Laboratory data

- HfV2 (Fd-3m, Laves C15, 200 K): elastic constant C44 (experimental) 17 GPa
- Cu0.72Zn0.28 (α, 72% Cu): elastic constant C44 (experimental) 72 GPa
- Fe (extrapolated to 0 K, 0 K): elastic constant C44 (experimental) 121.9 GPa
- MgAl2O4 (cubic): elastic constant C44 (experimental) 153 GPa